formula, source, hole mobility [cm²/(V s)]
AgInTe2, measured, 100
"CdTe (highest observed, 298 K)", measured, 80
Cu2HgSnSe4 (p-type), measured, 333
"Si (Fd-3m, diamond cubic, mean bulk value, 300 K)", measured, 484
"Si0.24Ge0.76 (film, 1e+21 carriers per cm³, polycrystalline, heavily boron-doped p-type, CVD at 450 C, Hall)", measured, 7.8
"Ba7.99Ga15.84Cu0.004Sn30.16 (I-43m, 1.8e+20 carriers per cm³, type-VIII clathrate, p-type, Hall, 300 K)", measured, 2.54
"Hg0.80Cd0.20Te (film, 3e+17 carriers per cm³, p-type, MBE-grown, Hall, 40 K)", measured, 300
"C (film, 4e+14 carriers per cm³, diamond, p-type epilayer, B-doped 2-7e19 cm-3, acceptors passivated by deuterium)", measured, 475
"GaN (film, 3e+17 carriers per cm³, p-type, Mg-doped, rapid thermal annealed)", measured, 10
"PbS (Fm-3m, rock-salt, 300 K)", measured, 620
"Hg0.81Cd0.19Te (p-type, 77 K)", measured, 1400
"C (Fd-3m, diamond, Hall)", measured, 1600
"GaAs0.38Sb0.62 (film, 9e+18 carriers per cm³, vapour-grown single-crystal epitaxial film, 300 K)", measured, 20
"ZnSe (film, p-type, Li3N-doped MOVPE layer, approximate)", measured, 40
"GaSb (film, undoped p-type, mid 1e16 cm-3, hydrogen plasma-assisted epitaxy on GaAs, Hall)", measured, 750
"SiC (4H, in the basal plane, 298 K)", measured, 120